Reported measurements

Researchers measured SrS (Fm-3m, rock-salt) and found that its unit cell is a = 6.023 Å.
Researchers measured CuPbAsS3 (seligmannite) and found that its unit cell is a = 8.04 Å.
When La9.33Si5.7Ti0.3O26 (powder, apatite) is measured, the unit cell is a = 9.714 Å, c = 7.207 Å.
When Rh2As (Fm-3m, α, anti-CaF2 type (C1)) is measured, the unit cell is a = 5.674 Å.